SrGa2S4 has an energy gap of around 4.4 eV.

Take the energy gap of SrY2S4 to be 3.1 eV.

Cu2BaSnSeS3 is characterized by an energy gap of approximately 1.8 eV.

For Sc2S3, $E_g$ = 2.8 eV.